Experiment gives CaSO4(H2O)0.5 (bassanite) a unit cell of a = 12.03 Å, b = 6.93 Å, c = 12.69 Å.
Experiment gives ZnSeO3(H2O)2 (monoclinic) a unit cell of a = 7.68 Å, b = 8.8 Å, c = 6.49 Å.